Values from experiment

As measured, NaNbO2F2 (monoclinic) is found to have a unit cell of a = 8.06 Å, b = 5.41 Å, c = 7.63 Å. As measured, Ca9PbCO3(PO4)6 (H5_7 type) is found to have a unit cell of a = 9.43 Å, c = 6.89 Å. As measured, Sr(Ca0.5W0.5)O3 (Fm-3m, (NH4)3FeF6 type) is found to have a unit cell of a = 8.2 Å. As measured, Ba3(VO4)2 (298 K) is found to have a unit cell of a = 5.78 Å, c = 21.34 Å. CaSO4 (P31c, α-anhydrite (high-temperature form), high-temperature form, stable above about 1200 C) was studied experimentally, and its unit cell equals a = 5.06 Å, c = 7.98 Å. BiVO4 (monoclinic scheelite) was studied experimentally, and its unit cell equals a = 5.19 Å, b = 5.09 Å, c = 11.7 Å. Ni3P (I-4, Cr3P type) was studied experimentally, and its unit cell equals a = 8.92 Å, c = 4.39 Å. Gd (P63/mmc, powder, hcp, 285 K) was studied experimentally, and its unit cell equals c = 5.78 Å. TiAl3 (I4/mmm, D0_22, face-centred tetragonal cell) was studied experimentally, and its unit cell equals a = 5.43 Å, c = 8.58 Å. As measured, Pb3(SeO3)Cl4(H2O) (orlandiite) is found to have a unit cell of c = 9.24 Å. ZrRhGe (TiNiSi type) was studied experimentally, and its unit cell equals a = 6.59 Å, b = 3.99 Å, c = 7.56 Å. As measured, Np (P4212, β, high-temperature phase) is found to have a unit cell of a = 4.9 Å, c = 3.39 Å.